Reported measurements

[experimental] SrWO4 (tetragonal): unit cell = a = 5.4 Å
[experimental] SnNd3C (Pm-3m, cubic antiperovskite): unit cell = a = 5.028 Å
[experimental] FeCo2O4 (Fd-3m, spinel): unit cell = a = 8.25 Å
[experimental] ZnS (α (hexagonal)): unit cell = a = 3.814 Å, c = 6.257 Å
[experimental] Pd2ZrAl (Fm-3m, polycrystal, L2_1): unit cell = a = 6.39 Å
[experimental] HgBa2CuO4 (P4/mmm, Hg-1201, 6.3% of HgO-layer oxygen sites occupied): unit cell = a = 3.88 Å, c = 9.51 Å
[experimental] KRuO4 (scheelite type): unit cell = a = 5.609 Å, c = 12.991 Å
[experimental] Rb (Im-3m, bcc, 293 K): unit cell = a = 5.705 Å
[experimental] Li0.92Ni0.4Mn0.4Co0.2O2 (R-3m, R-3m layered, electrode after calendar aging at 45 C): unit cell = a = 2.856 Å, c = 14.314 Å
[experimental] In4.64Ho3.36S12 (In5Tb3S12 type): unit cell = a = 10.947 Å, b = 3.873 Å, c = 21.178 Å
[experimental] MoIr (ε, MgCd type): unit cell = a = 2.752 Å, b = 4.804 Å, c = 4.429 Å
[experimental] Nb3P (P42/n, Ti3P type): unit cell = a = 10.128 Å, c = 5.091 Å
[experimental] Ba2Mn8O16 (hollandite): unit cell = a = 10.006 Å, b = 2.866 Å, c = 9.746 Å
[experimental] Cr3Ni2SiC (cubic, reaction layer in SiC/Ni-Cr diffusion bond): unit cell = a = 10.631 Å
[experimental] UBe12.88Ga0.12 (as cast): unit cell = a = 10.262 Å
[experimental] VSe2 (P-3m1, C6): unit cell = a = 3.356 Å, c = 6.15 Å
[experimental] Cu10Sb3 (P-3, high-temperature, hexagonal): unit cell = a = 9.92 Å, c = 4.32 Å
[experimental] Ag0.9539Ge0.0461 (solid solution, 4.61 at-% Ge): unit cell = a = 4.086 Å
[experimental] Cs4Re6S13.5 (P21/n setting): unit cell = a = 10.132 Å, b = 17.639 Å, c = 13.715 Å
[experimental] PtFe (tetragonal): unit cell = a = 3.84 Å
[experimental] EuPd2P2 (I4/mmm, powder, ThCr2Si2 type): unit cell = a = 4.181 Å, c = 9.742 Å
[experimental] MgFe2O4 (Fd-3m, spinel, cation distribution parameter about 0.1): unit cell = a = 8.36 Å
[experimental] Ni65.7In21.9N12.4 (cubic): unit cell = a = 3.844 Å
[experimental] K3UO2F5 (I41/a, powder, tetragonal): unit cell = a = 9.16 Å, c = 18.167 Å